In the laboratory, Mn (γ, tetragonal, 298 K) shows a density of 7.2 g/cm³.
In the laboratory, Cu (native copper, natural mineral, specific gravity) shows a density of 8.8 g/cm³.